Sr₂Nb₂O₇ is a wide-gap material whose forbidden gap is approximately 3.9 eV. NbO₂'s forbidden gap is 0.88 eV.